Laboratory data

According to lab measurements, KCl (converted from measured mobility by Einstein relation, for Au) has a diffusion prefactor D0 of 11 cm²/s. According to lab measurements, SiO2 (amorphous, for OH) has a diffusion prefactor D0 of 0.00095 cm²/s. According to lab measurements, Si (low dopant concentration, for Al) has a diffusion prefactor D0 of 8 cm²/s. According to lab measurements, Cu0.92Al0.08 (for Al, 1073 K) has a diffusion prefactor D0 of 0.38 cm²/s. In the laboratory, Ti (polycrystal, β, first of two Arrhenius terms, for Sn, 1223 to 1873 K) shows a diffusion prefactor D0 of 0.00038 cm²/s. According to lab measurements, KCl (for Pb, 473 to 748 K) has a diffusion prefactor D0 of 0.001 cm²/s. In the laboratory, GaAs (arsenic pressure 8e-3 atm, for Mn, 1123 to 1373 K) shows a diffusion prefactor D0 of 0.65 cm²/s. In the laboratory, Fe (δ, for Al) shows a diffusion prefactor D0 of 5.9 cm²/s.